Laboratory data

As measured, CaSO4(H2O)0.5 (α, 298 K) is found to have a heat capacity of 119 J/(mol K). Al4C3 (298 K) was studied experimentally, and its heat capacity equals 117 J/(mol K). Hg2F2 (I4/mmm, 298.15 K) was studied experimentally, and its heat capacity equals 100 J/(mol K). As measured, Ca2SiO4 (Pnma, γ, 298 K) is found to have a heat capacity of 127 J/(mol K). Cu (mean over 0-100 C, 273 to 373 K) was studied experimentally, and its heat capacity equals 24 J/(mol K). Os (at 273 or 293 K) was studied experimentally, and its heat capacity equals 25 J/(mol K). As measured, Ca6Si6O17(OH)2 (xonotlite, 298 K) is found to have a heat capacity of 629 J/(mol K). As measured, ThC2 (299.21 K) is found to have a heat capacity of 57 J/(mol K). As measured, Ca3Al2Si3O12 (grossular (garnet)) is found to have a heat capacity of 332 J/(mol K). As measured, W (mean over range, 273 to 373 K) is found to have a heat capacity of 24 J/(mol K). As measured, S (rhombic, 288 to 318 K) is found to have a heat capacity of 22 J/(mol K). As measured, CaCl2(H2O)6 is found to have a heat capacity of 317 J/(mol K). As measured, P (white, 298 K) is found to have a heat capacity of 23 J/(mol K). As measured, BeSO4(H2O)4 (298 K) is found to have a heat capacity of 216 J/(mol K). CuO (298 K) was studied experimentally, and its heat capacity equals 42 J/(mol K). As measured, NaVO3 (298 K) is found to have a heat capacity of 98 J/(mol K).